Energy gap
- InAs0.4Sb0.6: 0.1 eV
- CsCdAuS2: 3.06 eV
- AlAu4: 0 eV
- Au2Al: 0 eV